Reported measurements

Task: give the experimental result for Cs (average over faces).
Answer: work function 1.91 eV

Q: What work function has been measured for Eu2O3 (apparent, from Richardson plot)?
A: 2.6 eV.

Task: give the experimental result for Nd2O3 (apparent, from Richardson plot).
Answer: work function 2.96 eV

Task: give the experimental result for W ((411) face, annealed tip).
Answer: work function 4.4 eV

Q: What work function has been measured for PrB6 (approximate)?
A: 3.1 eV.

Task: give the experimental result for Mo (effective work function).
Answer: work function 4.3 eV

Task: give the experimental result for TaB2 (298 K).
Answer: work function 4.09 eV

Q: What work function has been measured for Sb (approximate, surface state affects value)?
A: 4.56 eV.

Q: What work function has been measured for Fe (Im-3m, β, bcc, below about 910 C transition)?
A: 4.48 eV.

Task: give the experimental result for Ta.
Answer: work function 4.04 eV

Q: What work function has been measured for Ti?
A: 4.2 eV.

Task: give the experimental result for Mg.
Answer: work function 3.59 eV